- GaAs (at 400 nm, pseudo-optical function, no overlayer correction): extinction coefficient (measured) 2.1
- Si (at 587.6 nm): extinction coefficient (measured) 0.03
- CrSi2 (film, at 193.7 nm, polycrystalline film): extinction coefficient (measured) 1.7
- Ga (at 633 nm, labelled ordinary ray): extinction coefficient (measured) 4.8
- SiO2 (amorphous, at 124 nm): extinction coefficient (measured) 0.32
- Li (at 1181 nm): extinction coefficient (measured) 5.6
- GaAs (at 251 nm, 298 K): extinction coefficient (measured) 4.1
- ReSi1.75 (at 12398 nm): extinction coefficient (measured) 0.4
- Si (at 488 nm, 298 K): extinction coefficient (measured) 0.08
- Si (at 13.5 nm, from tabulated atomic scattering factors): extinction coefficient (measured) 0.0018
- Be (at 516.6 nm, 298 K): extinction coefficient (measured) 3.2